Values from experiment

compound	electron mobility (experimental) [cm²/(V s)]
GaSb (purest material available, 300 K)	4000